Values from experiment

- LiBr (Fm-3m, rock salt, adiabatic, from single-crystal elastic constants, 295 K): bulk modulus (measured) 25.5 GPa
- ZnAl2O4 (Fd-3m, powder, gahnite, isothermal, third-order Birch-Murnaghan, unusually high K' = 7.62): bulk modulus (measured) 201.7 GPa
- CoO: bulk modulus (measured) 180 GPa
- Mg0.9490Li0.0510 (hexagonal, derived from measured stiffnesses, Voigt and Reuss averages equal, 298 K): bulk modulus (measured) 35 GPa
- In (measurement temperature between 1 and 300 K): bulk modulus (measured) 41.1 GPa
- MgSiO3 (polycrystal, bridgmanite, adiabatic, 298 K): bulk modulus (measured) 253 GPa
- CdSiP2 (I-42d, chalcopyrite): bulk modulus (measured) 97 GPa
- KCl (Fm-3m, NaCl structure, 298 K): bulk modulus (measured) 18.19 GPa